Laboratory data

- Fe3O4 (cubic, atomization enthalpy at 298 K, 298 K): cohesive energy (experimental) 5 eV per atom
- Co (heat of sublimation at 298 K, 298 K): cohesive energy (experimental) 4.4 eV per atom
- LiI: cohesive energy (experimental) 2.8 eV per atom
- AlSb: cohesive energy (experimental) 3.6 eV per atom
- Zr (heat of atomization): cohesive energy (experimental) 6.3 eV per atom
- AgInTe2 (heat of atomization): cohesive energy (experimental) 2.7 eV per atom
- RbH: cohesive energy (experimental) 1.8 eV per atom
- Pt: cohesive energy (experimental) 5.8 eV per atom
- V2O5: cohesive energy (experimental) 5.6 eV per atom
- Zn (sublimation energy): cohesive energy (experimental) 1.4 eV per atom
- Ac: cohesive energy (experimental) 4.2 eV per atom
- Mg (sublimation enthalpy): cohesive energy (experimental) 1.6 eV per atom
- Ta (heat of condensation): cohesive energy (experimental) 8.1 eV per atom
- Cu (sublimation energy): cohesive energy (experimental) 3.4 eV per atom
- PdS: cohesive energy (experimental) 3.8 eV per atom
- C (diamond): cohesive energy (experimental) 7.6 eV per atom
- TiO (cubic, 0 K): cohesive energy (experimental) 6.4 eV per atom
- NiF2: cohesive energy (experimental) 4.3 eV per atom
- W (sublimation energy): cohesive energy (experimental) 8.7 eV per atom
- I (sublimation enthalpy to monatomic gas at 298 K, 298 K): cohesive energy (experimental) 1.1 eV per atom
- ZnSe (298 K): cohesive energy (experimental) 2.7 eV per atom
- Mn (0 K): cohesive energy (experimental) 2.9 eV per atom
- Cs (standard enthalpy of sublimation): cohesive energy (experimental) 0.79 eV per atom
- RuS2: cohesive energy (experimental) 4.9 eV per atom
- Ge (Fd-3m, diamond): cohesive energy (experimental) 3.9 eV per atom
- Al (Fm-3m, fcc, sublimation enthalpy at 298 K, 298 K): cohesive energy (experimental) 3.3 eV per atom
- Cd (sublimation energy): cohesive energy (experimental) 1.2 eV per atom
- CsF: cohesive energy (experimental) 3.6 eV per atom
- Cs (0 K): cohesive energy (experimental) 0.83 eV per atom
- Th (Fm-3m, fcc): cohesive energy (experimental) 6.2 eV per atom
- Ne (solid, approximate value): cohesive energy (experimental) 0.02 eV per atom
- Mo (0 K): cohesive energy (experimental) 6.8 eV per atom